Laboratory data

Experiment gives Ge a valence band width of 13 eV. Experiments find that NaCl (full width at half maximum) has a valence band width of 2.2 eV. Experiments find that Mg (occupied conduction band, bottom to Fermi level) has a valence band width of 6.1 eV. Experiments find that NaBr (Fm-3m, NaCl structure) has a valence band width of 3.5 eV.